KMg3AlSi3O10F2 | experimental | melting point 1670 K
MoF6 (bcc, under its own vapour pressure) | experimental | melting point 291 K
Sn (β-Sn) | experimental | melting point 505 K
Pt0.823Ru0.177 | experimental | melting point 2110 K